Experimental results

AlP (F-43m, zincblende, low doping, 298 K) | experimental | electron mobility 60 cm²/(V s)